Reported measurements

compound, source, refractive index
"KH2PO4 (at 546 nm, paraelectric, point group -42m, in the basal plane)", measured, 1.5
ZnS (at 1550 nm), measured, 2.3